Values from experiment

P0.55As0.45 (black phosphorus type, orthorhombic) by measurement -> unit cell a = 3.48 Å, b = 10.69 Å, c = 4.45 Å
Nb2AlC (polycrystal, average of annealed samples, probably slightly Al-poor) by measurement -> unit cell a = 3.11 Å, c = 13.89 Å